{"formula": "Li3.5Si0.5P0.5O4 (for Li)", "source": "experimental", "activation energy of ionic conduction [eV]": 0.49}
{"formula": "KH2PO4 (SO4 doped, for H)", "source": "experimental", "activation energy of ionic conduction [eV]": 0.52}